Some typical values of the forbidden gap are 0.4 eV for RhAsSb, 0 eV for Rh7B3, 0 eV for BaRh2, 0 eV for BiRh, 0 eV for Ge3Rh5 and 0 eV for Ca3Ge13Rh4.